Reported measurements

Q: What bond length has been measured for Ce (Im-3m, bcc, phase stable above 730 C, for Ce-Ce)?
A: 3.57 Å.

Task: give the experimental result for KICl4(H2O) (longest of four unequal bonds in ICl4- ion, for I-Cl).
Answer: bond length 2.6 Å

Q: What bond length has been measured for MgCO3 (magnesite, for Mg-O)?
A: 2.105 Å.

Q: What bond length has been measured for PdF2 (rutile type, other two of the six M-X bonds, for Pd-F)?
A: 2.17 Å.

Task: give the experimental result for YBa2Cu3O7 (orthorhombic, Cu(2)-O(2) bond, for Cu-O).
Answer: bond length 1.9246 Å

Task: give the experimental result for UO3 (I41/amd, γ, average axial U-O bond, approximate, for U-O).
Answer: bond length 1.78 Å

Q: What bond length has been measured for MnP4 (C2/c, 8L monoclinic, average, P atoms with three P neighbours, for P-P)?
A: 2.224 Å.

Task: give the experimental result for LaAgOS (P4/nmm, for La-O).
Answer: bond length 2.37 Å

Task: give the experimental result for Fe3(SO4)4(H2O)14 (P-1, roemerite, Fe(2)-O(13), Fe3+ site, water oxygen, for Fe-O).
Answer: bond length 2.035 Å

Q: What bond length has been measured for DyAs (Fm-3m, NaCl type (B1), for Dy-As)?
A: 2.895 Å.

Task: give the experimental result for NaH2PO4 (hydrogen bond with O-O 2.485 A, for O-H).
Answer: bond length 1.04 Å

Task: give the experimental result for PuO2 (CaF2 type, for Pu-O).
Answer: bond length 2.33 Å